Reported measurements

composition	Néel temperature (experimental) [K]
CuCl2(H2O)2	4.3
Pr0.5Sr0.25Ca0.25MnO3 (coincides with charge ordering)	180
NiCl2(H2O)2 (upper of two magnetic transitions)	7.3
Mn0.747Pd0.253	220
La0.6Sr0.4FeO3 (perovskite, G-type spin ordering)	310
Mn3GaN0.66 (perovskite, on cooling, first-order transition)	494
ZnCr2Se4 (Fd-3m, spinel, helical spin structure)	20
CePdSn	7
MnSi (P213, cubic B20, helimagnetic ordering, zero field)	29
Yb2O3 (Ia-3)	2.3
PrTiO3 (G-type)	115
Mn3Sn (P63/mmc, hexagonal)	420